Ca3Al2(SiO4)3 (polycrystal, at 589 nm, grossular garnet, massive green natural material) by measurement -> refractive index 1.73
KAlSi3O8 (microcline, orientation-averaged, visible, relative to air) by measurement -> refractive index 1.52
As2S3 (amorphous, at 2000 nm) by measurement -> refractive index 2.4262
Mg3(PO4)2(H2O)22 (at 589 nm, middle principal value) by measurement -> refractive index 1.465
K2S2O6 (at 3390 nm, in the basal plane, 298 K) by measurement -> refractive index 1.43
EuTe (Fm-3m, at 4f-5d absorption edge, 2.0 eV) by measurement -> refractive index 2.71
InAs (at 10600 nm) by measurement -> refractive index 3.49
NdOF (at 589 nm) by measurement -> refractive index 1.82